Experimental results

[experimental] GaN: thermal conductivity = 1.9 W/(cm K)
[experimental] Si (Fd-3m, diamond, 973 K): thermal conductivity = 0.31 W/(cm K)
[experimental] SrTiO3 (along [100], 300 K): thermal conductivity = 0.11 W/(cm K)
[experimental] UN (polycrystal, dense, stoichiometric, arc-melted, 573.2 K): thermal conductivity = 0.19 W/(cm K)
[experimental] Al2O3 (673 K): thermal conductivity = 0.13 W/(cm K)
[experimental] Pb (Fm-3m, fcc, 298 K): thermal conductivity = 0.35 W/(cm K)
[experimental] NiO (200 K): thermal conductivity = 0.8 W/(cm K)
[experimental] Ho (hexagonal close packed, 298 K): thermal conductivity = 0.16 W/(cm K)
[experimental] Ca0.034Ba0.966TiO3 (specimen density 5.8 g/cm3, 333.2 K): thermal conductivity = 0.037 W/(cm K)
[experimental] LaF3 (tysonite): thermal conductivity = 0.051 W/(cm K)
[experimental] Ge (solid at melting point, 1212 K): thermal conductivity = 0.17 W/(cm K)
[experimental] InSb (n-type, 300 K): thermal conductivity = 0.17 W/(cm K)
[experimental] AlSb (F-43m, zinc blende): thermal conductivity = 0.54 W/(cm K)
[experimental] Al2O3 (R-3c, ceramic, α, 99.9% pure, 3.96 g/cm3, grain size 1-6 um, 673 K): thermal conductivity = 0.13 W/(cm K)
[experimental] TiO2 (polycrystal, 99.5% pure, 98% dense, 400 K): thermal conductivity = 0.07 W/(cm K)
[experimental] H2O (P63/mmc, ice Ih, 173 K): thermal conductivity = 0.037 W/(cm K)
[experimental] Nb (Im-3m, bcc, 1273 K): thermal conductivity = 0.71 W/(cm K)
[experimental] S (polycrystal, 273.2 K): thermal conductivity = 0.0029 W/(cm K)
[experimental] BeO (298.15 K): thermal conductivity = 2.7 W/(cm K)
[experimental] Pt0.7976Ir0.2024: thermal conductivity = 0.17 W/(cm K)
[experimental] UO2 (Fm-3m, fluorite, 373 K): thermal conductivity = 0.075 W/(cm K)
[experimental] Dy (P63/mmc, A3 (hcp), 298 K): thermal conductivity = 0.1 W/(cm K)
[experimental] Na0.804WO3 (second run, along [100], 361 K): thermal conductivity = 0.14 W/(cm K)
[experimental] Ca0.19Ba0.81TiO3 (sample density 5.28 g/cm3, 382.2 K): thermal conductivity = 0.031 W/(cm K)